The accepted value for the forbidden gap of Zn3In2S6 is approximately 2.81 eV. The valence and conduction bands of Cs2ZnGe3Se8 are separated by approximately 2.31 eV.